Al0.015V0.985O2 (T (triclinic), short distance in V(1) chain, for V-V, 173 K) | experimental | bond length 2.5 Å
NbSe3 (chain I, intermediate Se-Se pairing, for Se-Se) | experimental | bond length 2.5 Å
LiEu3O4 (Pnma, shortest distance at Eu2+ site Eu(2), for Eu-O) | experimental | bond length 2.5 Å
NaCa2Al5Si5O20(H2O)6 (Pnna, thomsonite, mean over tetrahedron, Si2 site, for Si-O) | experimental | bond length 1.6 Å